Values from experiment

LiLa(WO4)2 (I41/a, H0_4 type) by measurement -> unit cell a = 5.35 Å, c = 11.65 Å